Measured properties

composition & method & Young's modulus [GPa] \\
\hline
TiC (cubic) & experiment & 460 \\
Al (polycrystal, random orientation) & experiment & 69 \\
SiO2 (amorphous, fused quartz) & experiment & 69.637 \\
ZrO2 (ceramic, technical ceramic, density 5.5 g/cm3) & experiment & 240 \\
Cd (hexagonal, in the basal plane) & experiment & 81.34 \\
ErH2 (film) & experiment & 148 \\
Si3N4 (β, hexagonal) & experiment & 290 \\
Ni (low reliability, 298 K) & experiment & 205 \\
Al (polycrystal, 99.992% pure, H111 sheet) & experiment & 69 \\
Y & experiment & 67.6 \\
Al & experiment & 68.3 \\
TiN (Fm-3m, film, NaCl type, vacuum-arc coating, 1.5 kV pulsed bias, compressively stressed) & experiment & 375 \\
Ru (P63/mmc, A3) & experiment & 411.88 \\
Mg (P63/mmc, hcp, dynamic, 99.98% Mg) & experiment & 44 \\
Al2O3 (R-3c, sapphire) & experiment & 330 \\
Al (quasi-isotropic, 298 K) & experiment & 70.27 \\
Si3N4 (ceramic, hot-pressed, 293 K) & experiment & 300 \\
TiN (film, arc-deposited coating under residual compressive stress, 298 K) & experiment & 315 \\
Cr3C2 (293 K) & experiment & 372.65 \\
ZrO2 (273 to 1473 K) & experiment & 140 \\
Cu (298 K) & experiment & 136 \\
Pd77.5Cu6Si17 (amorphous) & experiment & 90.7 \\
Cu (polycrystal, commercial copper pipe, annealed or hard-drawn) & experiment & 117 \\
MgO (polycrystal, hot-pressed, specimen density 3.574 g/cm3, flatwise flexural mode, 298 K) & experiment & 307.8 \\